Experiment gives C (Fd-3m, diamond, type IIa, isotopically purified 12C, averaged literature data, 300 K) a thermal conductivity of 33.2 W/(cm K).
Experiment gives TiO2 (P42/mnm, rutile, recommended value, 99.997% pure, along c, 70 K) a thermal conductivity of 0.35 W/(cm K).
Experiment gives Ta (2500 K) a thermal conductivity of 0.609 W/(cm K).
Experiment gives MgAl2O4 (Fd-3m, polycrystal, spinel, slip-cast, porosity 7.65%, 873.2 K) a thermal conductivity of 0.0749 W/(cm K).
Experiments find that La2Be2O5 (C2/c, monoclinic) has a thermal conductivity of 0.047 W/(cm K).
Experiment gives SiC (4H) a thermal conductivity of 4 W/(cm K).
Experiments find that GaN (film, 1e+18 carriers per cm³, n-type, HVPE film on sapphire, 300 K) has a thermal conductivity of 1.38 W/(cm K).
Experiment gives SiC (P63mc, 6H) a thermal conductivity of 5 W/(cm K).
Experiments find that LaF3 (273.8 K) has a thermal conductivity of 0.0536 W/(cm K).
Experiment gives Nb3Sn (representative value, 4.2 K) a thermal conductivity of 0.0005 W/(cm K).
Experiment gives CrSi2 (polycrystal, 1473 K) a thermal conductivity of 0.063 W/(cm K).
Experiment gives Bi (rhombohedral, in the basal plane, 300 K) a thermal conductivity of 0.0919 W/(cm K).
Experiments find that C (diamond, type I, 300 K) has a thermal conductivity of 8.95 W/(cm K).
Experiment gives Ag a thermal conductivity of 3.8 W/(cm K).
Experiment gives Y3Al5O12 (along [111], 293 K) a thermal conductivity of 0.107 W/(cm K).
Experiments find that Nb (Im-3m, bcc, 1273 K) has a thermal conductivity of 0.711 W/(cm K).
Experiments find that Ge (high-purity specimen, 300 K) has a thermal conductivity of 0.599 W/(cm K).
Experiment gives GaP0.5As0.5 (polycrystal, Te-, Se- or Si-doped, n = 2-4e18 cm-3, 273 K) a thermal conductivity of 0.14 W/(cm K).
Experiments find that U (293 K) has a thermal conductivity of 0.3 W/(cm K).
Experiment gives Au (300 K) a thermal conductivity of 3.2 W/(cm K).
Experiments find that TiO2 (P42/mnm, rutile, recommended value, 99.997% pure, in the basal plane, 100 K) has a thermal conductivity of 0.169 W/(cm K).
Experiments find that Ag (at least 99.9% pure, 6 K) has a thermal conductivity of 187 W/(cm K).
Experiments find that Y3Al5O12 (Nd-doped, 4.2e19 per cm3, 133 K) has a thermal conductivity of 0.319 W/(cm K).
Experiment gives Be (polycrystal, hot-pressed mirror blank) a thermal conductivity of 1.93 W/(cm K).